- AgCl (Fm-3m, cerargyrite, mineral specific gravity): density (experimental) 5.5 g/cm³
- MnAl2O4 (galaxite (spinel)): density (experimental) 4 g/cm³
- B (fiber, 298 K): density (experimental) 2.3 g/cm³
- SnO (cubic or tetragonal): density (experimental) 6.4 g/cm³
- Th2S3 (given as specific gravity): density (experimental) 7.9 g/cm³
- Rb2S3: density (experimental) 2.7 g/cm³
- Al2SiO5 (P-1, kyanite): density (experimental) 3.5 g/cm³
- BaAl2Si2O8 (celsian, from cell volume): density (experimental) 3.4 g/cm³